Values from experiment

## SiO2 (quartz, X cut)
Measured results
piezoelectric coefficient e11: 0.176 C/m²

## La3Ga5.5Ta0.5O14 (langatate)
Measured results
piezoelectric coefficient e11: -0.456 C/m²

## SiO2 (quartz, X-cut)
Measured results
piezoelectric coefficient e11: 0.17 C/m²

## La3Ga5.5Nb0.5O14 (langanite)
Measured results
piezoelectric coefficient e11: -0.452 C/m²